Hf₂InC has a bandgap of 0 eV. It is a metal. What is the bandgap of HfV₂? It has none, as it is a metal.